Table 2. Bandgap of some solids
Material	E_g (eV)
cadmium tetraphosphide	1.0
Cs4GeP4Se12	2.0